Task: give the experimental result for Si (double donor, second ionization level (singly ionized), substitutional, for S).
Answer: defect level below the conduction band 587 meV

Task: give the experimental result for Si (double donor, singly ionized state (+/2+), ground state, for oxygen thermal donor TDD1).
Answer: defect level below the conduction band 156.3 meV

Task: give the experimental result for AlAs (donor, approximate value, for Si).
Answer: defect level below the conduction band 70 meV

Task: give the experimental result for GaP (donor, P site, for S).
Answer: defect level below the conduction band 107 meV